Values from experiment

By experiment, one obtains for ZrW2O8 (Pa-3, β, 500 to 560 K) a linear thermal expansion coefficient of -6.2 10⁻⁶/K.
By experiment, one obtains for SiC (alpha, 298 to 1773 K) a linear thermal expansion coefficient of 5.5 10⁻⁶/K.
Measurements on Si (270 to 291 K) yield a linear thermal expansion coefficient of 2.5 10⁻⁶/K.
By experiment, one obtains for WC (ceramic, hot pressed, 298 K) a linear thermal expansion coefficient of 5.2 10⁻⁶/K.